{"formula": "GaN (P63mc, wurtzite)", "source": "experimental", "elastic constant C33 [GPa]": 379}
{"formula": "TeO2", "source": "experimental", "elastic constant C33 [GPa]": 108.5}
{"formula": "Cr2O3 (R-3c, 298 K)", "source": "experimental", "elastic constant C33 [GPa]": 362}
{"formula": "KH2AsO4", "source": "experimental", "elastic constant C33 [GPa]": 48.2}
{"formula": "Y (P63/mmc, hcp, adiabatic, 300 K)", "source": "experimental", "elastic constant C33 [GPa]": 76.9}
{"formula": "Mg2SiO4 (forsterite, 700 K)", "source": "experimental", "elastic constant C33 [GPa]": 223.6}
{"formula": "SiO2 (α-quartz, 294 K)", "source": "experimental", "elastic constant C33 [GPa]": 105.4}
{"formula": "Al5SiO9.5 (mullite, 298 K)", "source": "experimental", "elastic constant C33 [GPa]": 362}
{"formula": "Al2O3 (R-3c, α, 900 K)", "source": "experimental", "elastic constant C33 [GPa]": 473.6}
{"formula": "AlN (P63mc, film, wurtzite, epitaxial, dc magnetron sputtered on (0001) Al2O3)", "source": "experimental", "elastic constant C33 [GPa]": 395}
{"formula": "C (polycrystal, graphite, HOPG, fast-neutron irradiated)", "source": "experimental", "elastic constant C33 [GPa]": 35}
{"formula": "Ho (300 K)", "source": "experimental", "elastic constant C33 [GPa]": 81.1}
{"formula": "Zr (hexagonal, 298 K)", "source": "experimental", "elastic constant C33 [GPa]": 166}
{"formula": "Se (trigonal, 298 K)", "source": "experimental", "elastic constant C33 [GPa]": 76.1}
{"formula": "BaTiO3", "source": "experimental", "elastic constant C33 [GPa]": 151}
{"formula": "H2O (ice, adiabatic, artificial ice, corrected to -16 C, 257 K)", "source": "experimental", "elastic constant C33 [GPa]": 14.99}
{"formula": "LiNbO3 (constant electric field)", "source": "experimental", "elastic constant C33 [GPa]": 243}
{"formula": "Li2B4O7 (298 K)", "source": "experimental", "elastic constant C33 [GPa]": 54.2}
{"formula": "Dy (hexagonal, 4.2 K)", "source": "experimental", "elastic constant C33 [GPa]": 85.2}
{"formula": "PbMg0.2233Nb0.4467Ti0.33O3 (domain-engineered multidomain, (001) cut, macroscopic 4mm, 298 K)", "source": "experimental", "elastic constant C33 [GPa]": 103}
{"formula": "CoSO4(H2O)7 (monoclinic, 298 K)", "source": "experimental", "elastic constant C33 [GPa]": 37.1}
{"formula": "SnF2 (monoclinic, Cartesian axes 1 along a, 2 along b, 293 K)", "source": "experimental", "elastic constant C33 [GPa]": 33.55}
{"formula": "Y (hexagonal, 200 K)", "source": "experimental", "elastic constant C33 [GPa]": 78.4}
{"formula": "NH4H2AsO4 (KDP type)", "source": "experimental", "elastic constant C33 [GPa]": 29.56}
{"formula": "BeO", "source": "experimental", "elastic constant C33 [GPa]": 491.6}
{"formula": "LiIO3 (hexagonal, constant electric field, 298 K)", "source": "experimental", "elastic constant C33 [GPa]": 52.9}
{"formula": "ZnO (hexagonal)", "source": "experimental", "elastic constant C33 [GPa]": 211}
{"formula": "SiC (P63mc, 6H, 300 K)", "source": "experimental", "elastic constant C33 [GPa]": 564}
{"formula": "Al2O3 (trigonal (-3m))", "source": "experimental", "elastic constant C33 [GPa]": 498}
{"formula": "PbMoO4 (tetragonal)", "source": "experimental", "elastic constant C33 [GPa]": 91.7}
{"formula": "AgGaS2 (tetragonal, 298 K)", "source": "experimental", "elastic constant C33 [GPa]": 75.8}
{"formula": "Mg", "source": "experimental", "elastic constant C33 [GPa]": 62}